composition & method & refractive index \\
\hline
NiSiF6(H2O)6 (at 589 nm, along c) & experiment & 1.4066 \\
K4MnCl6 (at 589 nm, chlormanganokalite, mean index, very low birefringence) & experiment & 1.59 \\
Bi12SiO20 (cubic 23) & experiment & 2.54 \\
ZnSe (at 15000 nm, Irtran 4 material, 293 K) & experiment & 2.37 \\
LiIO3 (at 530 nm, along c) & experiment & 1.75 \\
K2Pt(NO2)4Cl2 (isomer with Cl trans to Cl, greatest principal value) & experiment & 1.78 \\
Al2Si2O5(OH)4 (at 589 nm, kaolinite, least principal value) & experiment & 1.553 \\
MgO (at 2000 nm) & experiment & 1.7 \\